Laboratory data

## BAs (ellipsometry, 298 K)
Experimental results
smallest direct gap: 4.12 eV